The accepted value for the band gap of InF3 is 8.2 eV.

The conduction band of Ga0.6In0.4As lies 0.9 eV above its valence band.